formula, source, bulk modulus [GPa]
"AgCl (from single-crystal elastic constants, 160 K)", experimental, 47
B4C, experimental, 247
LaF3, experimental, 100
"MgF2 (Pnma, PbCl2 type)", experimental, 163